Laboratory data

| compound | linear thermal expansion coefficient [10⁻⁶/K], measured |
|---|---|
| As2S3 (amorphous, glass) | 24 |
| Zr (α, in the basal plane) | 5.7 |
| KH2AsO4 (KDP type, along c, 300 to 420 K) | 50 |
| Cu (293 K) | 17 |
| ZnS (polycrystal, CVD standard grade, mixed cubic and hexagonal) | 6.6 |
| ZrSiO4 (ceramic, zircon, mean up to the upper temperature) | 3.8 |
| ZrBe13 (cubic, 293 to 1700 K) | 18 |
| CdS (along c, 800 K) | 4.8 |
| Ag | 20 |
| Gd2Zr2O7 (303 to 1273 K) | 10 |
| Al2TiO5 (along c, 293 to 793 K) | 20 |
| W (polycrystal, 2495 K) | 7.5 |
| YbB6 (true coefficient, from linear fit in T over 273-973 K, 473 K) | 6.5 |
| Ta2Be17 (mean, 80-2700 F, 300 to 1755 K) | 16 |
| W (293 to 1648 K) | 5.8 |
| Sn (tetragonal) | 21 |
| BaZr4P6O24 (average coefficient, along c) | -1 |
| Al2O3 (sapphire, in the basal plane, 300 K) | 4.4 |
| Zn (polycrystal, rolled sheet, textured) | 31 |
| InAs (zincblende, 298 K) | 4.5 |
| Mn3Zn0.41Ag0.41N (antiperovskite, antiferromagnetic phase, below 220 K) | 2.3 |
| In (100 K) | 25 |
| Mg2Al4Si4.91Ge0.09O18 (hexagonal cordierite (indialite structure), along a, 298 to 1083 K) | 2.9 |
| Cr2O3 (R-3c, corundum, along c, 299 to 1273 K) | 8.1 |